Values from experiment

| composition | density [g/cm³], experimental |
|---|---|
| CaMgSi2O6 (clinopyroxene, 298 K) | 3.3 |
| TaSe2 (3R) | 8.6 |
| CaHPO4 (monetite, artificial crystals, specific gravity) | 2.9 |
| Si2ON2 (theoretical (fully dense) density) | 2.8 |
| K2PtI6 (cubic, printed as specific gravity) | 5.2 |
| Rb2Pt(CN)4(H2O)1.5 (C2/c) | 3.2 |
| MnO2 (P42/mnm, pyrolusite) | 4.9 |
| FeCr2O4 | 5.1 |
| Ba(NO2)2(H2O) (303 K) | 3.2 |
| Pu (γ, orthorhombic, 483 K) | 17 |
| H2O (ice I, hexagonal) | 0.93 |
| Ca3(BO3)2 (R-3c, takedaite, measured specific gravity) | 3.1 |
| S (roll sulfur, 293 K) | 2 |
| CeRh1.2Sn4 (phase I, primitive cubic, 298 K) | 8.3 |
| MnAl6 | 3.3 |
| V3Si (cubic) | 5.7 |
| CsSb | 4.6 |
| Cr (290 K) | 7.2 |
| Dy | 8.6 |
| NiAsS | 5.9 |
| InNdS3 (Pbam, orthorhombic) | 5 |
| Fe2Zr | 7.7 |
| LaBr3 (Ce-doped scintillator) | 5.1 |
| Ca2Al2.31Fe0.69Si3O13H (epidote, natural crystal, 23 mol% Fe end-member) | 3.4 |